Experiments find that CeO2 (film, at 400 nm, depends on deposition conditions) has a refractive index of 2.3.
Experiment gives NH4ClO4 (at 589 nm, solid, middle principal value, 298 K) a refractive index of 1.4833.
Experiment gives FeO(OH) (at 589 nm, lepidocrocite, greatest principal value) a refractive index of 2.515.
Experiment gives Ce2(SO4)3(H2O)9 (P63/m, at 589.3 nm, along c) a refractive index of 1.588.
Experiment gives SnO2 (film, at 3000 nm) a refractive index of 1.9.
Experiment gives CaBa(CO3)2 (at 589 nm, barytocalcite, natural, minor Sr, least principal value) a refractive index of 1.524.
Experiment gives NH4B5O8(H2O)4 (at 589 nm, orthorhombic, least principal value) a refractive index of 1.431.
Experiments find that Tb3Ga5O12 (at 500 nm, 300 K) has a refractive index of 1.989.
Experiment gives Ca4(ClO4)2(OH)6(H2O)12 (at 589 nm, least principal value) a refractive index of 1.49.
Experiments find that Cd (red light) has a refractive index of 1.31.
Experiments find that SrSiO3 (at 589 nm, least principal value) has a refractive index of 1.599.
Experiment gives Mg3Si2O5(OH)4 (at 589 nm, chrysotile, greatest principal value) a refractive index of 1.55.
Experiment gives BaAl2(PO4)2(OH)2 (at 589 nm, jagowerite, single value) a refractive index of 1.693.
Experiment gives SrB6O10(H2O)4 (at 589 nm, tunellite, biaxial crystal) a refractive index of 1.534.
Experiment gives ZnSe (extrapolated to infinite wavelength) a refractive index of 2.429.
Experiment gives MnFeSiO4 (Pnma, at 589 nm, olivine, greatest principal value) a refractive index of 1.85.